Measured properties

According to lab measurements, Ge (Fd-3m, diamond, representative literature value, for Ge) has a diffusion prefactor D0 of 9.5 cm²/s.
According to lab measurements, Ni (for T, 670 to 1270 K) has a diffusion prefactor D0 of 0.00432 cm²/s.
In the laboratory, Ti (polycrystal, β, second of two listed Arrhenius terms, for Mo, 1173 to 1873 K) shows a diffusion prefactor D0 of 20 cm²/s.
In the laboratory, Si (interstitial solute, for K) shows a diffusion prefactor D0 of 0.0011 cm²/s.